Reported measurements

composition & method & band gap [eV] \\
\hline
AlN (P63mc, wurtzite, direct, 300 K) & experiment & 6.1 \\
CuGaSe2 (film, direct) & experiment & 1.7 \\
SbNbO4 (powder) & experiment & 3.1 \\
GeBi4Te7 (P-3m1, GeSb4Te7 type, trigonal, electrical resistivity) & experiment & 0.2 \\
ZnS (P63mc, wurtzite) & experiment & 3.7 \\
TaON (β) & experiment & 2.4 \\
CdSb & experiment & 0.5 \\
Hg3In2Te6 (100 K) & experiment & 0.8 \\
Si (approximate, linear extrapolation of pn junction voltage to 0 K, 0 K) & experiment & 1.2 \\
Sr5Ta4O15 (powder, hexagonal) & experiment & 4.8 \\
Si (Fd-3m, diamond, conduction band minimum near X, 300 K) & experiment & 1.1 \\
InAs (direct, at the zone centre) & experiment & 0.3 \\
AlN (P63mc, wurtzite, direct, approximate) & experiment & 6.1 \\
SnO2 & experiment & 3.6 \\
AgInS2 (I-42d, chalcopyrite, direct, at unspecified low temperature, electroreflectance) & experiment & 1.9 \\
InAs (low temperature) & experiment & 0.4 \\
CuInS2 (film) & experiment & 1.6 \\
Bi12GeO20 (I23, photoconductivity) & experiment & 3.2 \\
AlN (extrapolated to 0 K, Varshni fit, 0 K) & experiment & 6.2 \\
AlP (zincblende, 300 K) & experiment & 2.5 \\
Zn0.927Cd0.073O (film, single-crystal film grown by PLD) & experiment & 3.0 \\
Ga0.63In0.37P (indirect, pressure on p-n diode, 300 K) & experiment & 2.2 \\
CuI (γ) & experiment & 3.1 \\
Ag3AsS3 (R3c, proustite, indirect, E parallel c, along c, 300 K) & experiment & 2.0 \\
InP (low temperature, compared with 4.2 K photoluminescence) & experiment & 1.4 \\
CdSnP2 (I-42d, direct, A transition, photoluminescence, 77 K) & experiment & 1.2 \\
CuGaSe2 (film, chalcopyrite, polycrystalline absorber film, Cu content varied) & experiment & 1.6 \\
Ga0.1In0.9P (direct, absorption, 300 K) & experiment & 1.4 \\
B (β, 300 K) & experiment & 1.5 \\
KSb & experiment & 0.9 \\
ZnO (P63mc, wurtzite, direct, low temperature) & experiment & 3.4 \\
ZnO (P63mc, wurtzite, low temperature, transmission and reflectivity) & experiment & 3.4 \\